composition, source, Frenkel pair formation energy [kJ/mol]
AgBr (for Ag), measured, 122.8
"CaF2 (Fm-3m, fluorite, for F)", measured, 261.4
BaF2 (for F), measured, 180
AgCl (for Ag), measured, 155
SrF2 (for F), measured, 220